Reported measurements

According to lab measurements, Co85.6Nb5.2Zr9.2 (amorphous, film, 200 nm thick film) has a saturation magnetisation of 1.25 T. According to lab measurements, MnGa (P4/mmm, film, L1_0, approximate, 5 nm thick film on MgO) has a saturation magnetisation of 0.377 T. According to lab measurements, (MnO)0.318(ZnO)0.161(Fe2O3)0.521 has a saturation magnetisation of 0.55 T. According to lab measurements, (CuO)22.5(ZnO)27.5(Fe2O3)50 (ceramic, saturation flux density) has a saturation magnetisation of 0.2 T. In the laboratory, LaFeO3 (orthorhombic distorted perovskite, weak ferromagnetism of canted antiferromagnet, along c) shows a saturation magnetisation of 0.00829 T. According to lab measurements, BaFe12O19 (usual literature value, saturation induction) has a saturation magnetisation of 0.48 T. According to lab measurements, SrFe12O19 (P63/mmc, M-type hexaferrite) has a saturation magnetisation of 0.461 T. According to lab measurements, Co (99% pure, 298 K) has a saturation magnetisation of 1.8 T.